ZnGeP2 (I-42d, chalcopyrite, from observed transition splittings, crystal field separated) by measurement -> spin-orbit splitting of the valence band 0.07 eV
InAs by measurement -> spin-orbit splitting of the valence band 0.367 eV
GaP (F-43m, zincblende, 2 to 300 K) by measurement -> spin-orbit splitting of the valence band 0.08 eV
GaP (300 K) by measurement -> spin-orbit splitting of the valence band 0.08 eV
AgGaSe2 (I-42d, chalcopyrite, from measured transition energies via quasicubic model, 300 K) by measurement -> spin-orbit splitting of the valence band 0.35 eV
HgSe (F-43m, zinc blende, 4.2 K) by measurement -> spin-orbit splitting of the valence band 0.383 eV
Mg2Si (Fm-3m, CaF2 type) by measurement -> spin-orbit splitting of the valence band 0.03 eV
HgTe by measurement -> spin-orbit splitting of the valence band 1.15 eV
ZnSe by measurement -> spin-orbit splitting of the valence band 0.4 eV
CdTe (F-43m, zincblende, low temperature) by measurement -> spin-orbit splitting of the valence band 0.9 eV
CuAlS2 by measurement -> spin-orbit splitting of the valence band 0 eV
RbCl by measurement -> spin-orbit splitting of the valence band 0.15 eV
GaP0.7As0.3 (film, single-crystal epitaxial film, 300 K) by measurement -> spin-orbit splitting of the valence band 0.19 eV